Task: give the experimental result for Si (Fd-3m, diamond).
Answer: elastic constant C11 168 GPa

Task: give the experimental result for C (Fd-3m, diamond, isotopically pure 12C (13C fraction 0.0)).
Answer: elastic constant C11 1079.9 GPa

Task: give the experimental result for CsAl(SO4)2(H2O)12 (alum).
Answer: elastic constant C11 31.15 GPa

Task: give the experimental result for SnTe (298 K).
Answer: elastic constant C11 109.3 GPa

Q: What elastic constant C11 has been measured for Ba?
A: 12.6 GPa.

Q: What elastic constant C11 has been measured for Fe (Fm-3m, fcc, 1428 K)?
A: 154 GPa.

Task: give the experimental result for Pb0.939Tl0.061 (296 K).
Answer: elastic constant C11 48.57 GPa

Task: give the experimental result for LiBr (Fm-3m, NaCl type, adiabatic, 300 K).
Answer: elastic constant C11 39.2 GPa

Task: give the experimental result for GaAs (adiabatic, suggested value, 77 K).
Answer: elastic constant C11 121.5 GPa

Q: What elastic constant C11 has been measured for Al (cubic, 298 K)?
A: 107 GPa.

Q: What elastic constant C11 has been measured for SiC (P63mc, 6H, 300 K)?
A: 500 GPa.

Task: give the experimental result for Al2O3 (sapphire).
Answer: elastic constant C11 494 GPa

Q: What elastic constant C11 has been measured for FeS2 (pyrite, 298 K)?
A: 402 GPa.

Task: give the experimental result for CuZn (β-brass, 298 K).
Answer: elastic constant C11 127.9 GPa

Task: give the experimental result for MgSiO3 (perovskite).
Answer: elastic constant C11 481 GPa

Task: give the experimental result for Fe (Im-3m, bcc α).
Answer: elastic constant C11 242 GPa

Task: give the experimental result for BaSO4 (barytes).
Answer: elastic constant C11 88.9 GPa

Task: give the experimental result for Mg2SiO4 (forsterite (olivine), 298 K).
Answer: elastic constant C11 328 GPa

Task: give the experimental result for Pb (298 K).
Answer: elastic constant C11 48 GPa

Task: give the experimental result for Y2O3 (cubic, 298 K).
Answer: elastic constant C11 233 GPa

Q: What elastic constant C11 has been measured for MgAl2O4 (cubic, 298 K)?
A: 282.9 GPa.

Task: give the experimental result for K0.47Na0.53NbO3 (constant field, poled along pseudocubic [001]).
Answer: elastic constant C11 222 GPa

Q: What elastic constant C11 has been measured for Ti0.596Nb0.404 (annealed 65 h at 1700 C)?
A: 156.5 GPa.

Task: give the experimental result for (NH4)2BeF4 (230 K).
Answer: elastic constant C11 35.76 GPa